Measured properties

- P (red, 298 K): standard entropy (lab-measured) 5.4 cal/(mol K)
- PbSiO3 (crystalline, 298 K): standard entropy (lab-measured) 26.2 cal/(mol K)
- Na (298 K): standard entropy (lab-measured) 12.31 cal/(mol K)
- Na2Pb5 (298 K): standard entropy (lab-measured) 98.5 cal/(mol K)